Laboratory data

Cd2SnO4 (amorphous, film, 5e+18 carriers per cm³, n-type, r.f. sputtered, highest reported) | lab-measured | electron mobility 100 cm²/(V s)
ZnO (film, 5.4e+20 carriers per cm³, B-doped, 4.6 at.%, Hall) | lab-measured | electron mobility 57.8 cm²/(V s)
BaSi2 (film, 5e+15 carriers per cm³, 250 nm epitaxial film on Si(111), a axis normal to surface, 200 nm grains, Hall, 218 K) | lab-measured | electron mobility 1230 cm²/(V s)
CdSe (P63mc, wurtzite, 300 K) | lab-measured | electron mobility 720 cm²/(V s)